Q: What optical gap has been measured for Ti0.92Ta0.08O2 (I41/amd, film, anatase, indirect Tauc plot, pulsed laser deposited, transmittance)?
A: 3.5 eV.

Q: What optical gap has been measured for ZnS (F-43m, zinc blende)?
A: 3.6 eV.

Task: give the experimental result for CdS (optical, 300 K).
Answer: optical gap 2.5 eV

Task: give the experimental result for ThO2 (approximate value).
Answer: optical gap 6.0 eV

Task: give the experimental result for WO3.
Answer: optical gap 2.8 eV

Q: What optical gap has been measured for TiO2 (P42/mnm, rutile, approximate)?
A: 3.02 eV.

Q: What optical gap has been measured for CdS (hexagonal)?
A: 2.42 eV.

Task: give the experimental result for GaAs (amorphous, film, As-rich, As/Ga = 1.22, deposited at 40 C, optical absorption).
Answer: optical gap 1.21 eV

Q: What optical gap has been measured for AgIn5S8 (spinel, direct, 300 K)?
A: 1.7 eV.

Task: give the experimental result for Ge0.07GaN (P63mc, film, 1.3e+18 carriers per cm³, wurtzite, direct, n-type, sputtered at 400 C, N-deficient, UV-Vis Tauc plot, 298 K).
Answer: optical gap 3.02 eV

Task: give the experimental result for Si (amorphous, film, approximate value).
Answer: optical gap 1.8 eV

Q: What optical gap has been measured for CdO (film, 3e+20 carriers per cm³, direct transition, degenerate n-type sputtered film, photoresponse short-wavelength cut-off)?
A: 2.3 eV.

Task: give the experimental result for CdS (film, chemical bath deposited).
Answer: optical gap 2.43 eV

Q: What optical gap has been measured for CuGaO2 (film, delafossite, direct)?
A: 3.6 eV.

Q: What optical gap has been measured for BiCuTeO (P4/nmm, optical absorption)?
A: 0.4 eV.

Q: What optical gap has been measured for SnS (film, orthorhombic, Sb-doped, spray pyrolysis)?
A: 1.15 eV.